Measured properties

| composition | standard entropy [J/(mol K)], experimental |
|---|---|
| Hg2Cl2 (calomel, 298 K) | 192.5 |
| NaBr (298 K) | 86.4 |
| FeB (298 K) | 27.7 |
| Ca(PO3)2 (β, 298 K) | 146.94 |
| U (Cmcm, α, 298.15 K) | 50.2 |
| TlCl (298 K) | 111.2 |
| KAl(SO4)2(H2O)3 (298.15 K) | 314 |
| Tm2O3 (cubic, 298.15 K) | 139.8 |
| VF3 (298 K) | 97 |
| I2 (orthorhombic, 298.15 K) | 116.14 |
| OsO4 (yellow, 298 K) | 143.9 |
| Pb2SO5 | 203.8 |